{"formula": "ZnO (film, 1.3e+21 carriers per cm³, Al-doped, APCVD film)", "source": "lab-measured", "electron mobility [cm²/(V s)]": 34}
{"formula": "Ga0.47In0.53As (film, 3.5e+14 carriers per cm³, n-type, LPE-grown, 77 K)", "source": "lab-measured", "electron mobility [cm²/(V s)]": 77000}
{"formula": "PbS (Fm-3m, NaCl type)", "source": "lab-measured", "electron mobility [cm²/(V s)]": 560}
{"formula": "Al0.31Ga0.69N (film, 3.6e+18 carriers per cm³, n-type, undoped, as grown by MOCVD, Hall, 298 K)", "source": "lab-measured", "electron mobility [cm²/(V s)]": 5.2}